Measured properties

Q: What density has been measured for C (graphite, specific gravity)?
A: 2.3 g/cm³.

Task: give the experimental result for FeCr2O4 (chromite).
Answer: density 5.09 g/cm³

Task: give the experimental result for UO2.
Answer: density 10.82 g/cm³

Q: What density has been measured for TiN (Fm-3m, NaCl (B1) type, theoretical density, 298 K)?
A: 5.398 g/cm³.